Experimental results

LuFe4B | lab-measured | Curie-Weiss temperature 596 K
EuO | lab-measured | Curie-Weiss temperature 74.2 K
HoPt2Al3 (Cmmm, YPt2Al3 type) | lab-measured | Curie-Weiss temperature 2 K
MnGeO3 (Pbca, orthorhombic) | lab-measured | Curie-Weiss temperature -46 K
Er2(SO4)3 (293 to 700 K) | lab-measured | Curie-Weiss temperature -10.8 K
HoRh2Si2 (I4/mmm, ThCr2Si2 type, fit above 100 K, in the basal plane) | lab-measured | Curie-Weiss temperature -9.3 K
PrMn2Si2 | lab-measured | Curie-Weiss temperature 290 K
NiCl2 (layered hexagonal) | lab-measured | Curie-Weiss temperature 68.2 K
SrEr2S4 (Pnma, CaFe2O4 type) | lab-measured | Curie-Weiss temperature -4 K
(Pd0.75Ag0.25)0.99Fe0.01 (Fm-3m, fcc, modified Curie-Weiss fit, moment scaled with matrix susceptibility) | lab-measured | Curie-Weiss temperature 12 K
LaMn2O4 (Cmc21, powder, CaFe2O4 type, Curie-Weiss fit 95-800 K) | lab-measured | Curie-Weiss temperature -6 K
Fe0.007Cu0.993 (approximate, spin-glass alloy) | lab-measured | Curie-Weiss temperature -2 K
TbOs4P12 (Im-3, filled skutterudite) | lab-measured | Curie-Weiss temperature 3 K
Y2Mo2O7 (Fd-3m, pyrochlore) | lab-measured | Curie-Weiss temperature -200 K
ErCoSi2 (Cmcm, CeNiSi2 type) | lab-measured | Curie-Weiss temperature -17 K
LaMnO3 (rhombohedral perovskite, approximate (nearly), fitted above the O'-rhombohedral transition) | lab-measured | Curie-Weiss temperature 200 K